Experimental results

Si (298 K) by measurement -> elastic constant C44 79.57 GPa
Zn (P63/mmc, hcp, 295 K) by measurement -> elastic constant C44 38.79 GPa
Ca3(VO4)2 (R3c, II, trigonal) by measurement -> elastic constant C44 31.67 GPa
Zn by measurement -> elastic constant C44 39.6 GPa
Zn (hexagonal, adiabatic, 400 K) by measurement -> elastic constant C44 35.73 GPa
Fe (bcc) by measurement -> elastic constant C44 116 GPa
Fe2SiO4 (fayalite, 440 K) by measurement -> elastic constant C44 31.35 GPa
Sn (I41/amd, β (body-centered tetragonal)) by measurement -> elastic constant C44 22 GPa
KF (295 K) by measurement -> elastic constant C44 12.32 GPa
LiF by measurement -> elastic constant C44 62 GPa
ZnO (hexagonal, 298 K) by measurement -> elastic constant C44 42.47 GPa
Al (adiabatic, 293 K) by measurement -> elastic constant C44 28.21 GPa
RbCl (cubic, 298 K) by measurement -> elastic constant C44 4.7 GPa
ZnS (cubic, 193 K) by measurement -> elastic constant C44 46.6 GPa
AlN (P63mc, wurtzite) by measurement -> elastic constant C44 118 GPa
Sn (white, 288 K) by measurement -> elastic constant C44 21.93 GPa
RbBr (300 K) by measurement -> elastic constant C44 3.88 GPa
Zr0.85Y0.15O1.925 (cubic fluorite, 298 K) by measurement -> elastic constant C44 56 GPa
NiZr2 (293 K) by measurement -> elastic constant C44 23.99 GPa
NaCl (Fm-3m, halite, 1050 K) by measurement -> elastic constant C44 9.66 GPa
Al (fcc) by measurement -> elastic constant C44 28.2 GPa
Ca by measurement -> elastic constant C44 14 GPa
MgO (periclase, 1473 K) by measurement -> elastic constant C44 138.6 GPa
C (diamond, 293 K) by measurement -> elastic constant C44 576 GPa